Experimental results

formula & method & defect level below the conduction band [meV] \\
\hline
ZnO (P63mc, wurtzite, donor, interstitial or its complex, for Zn interstitial) & experiment & 31 \\
SiC (P63mc, 6H, donor, cubic-like site, for N) & experiment & 138 \\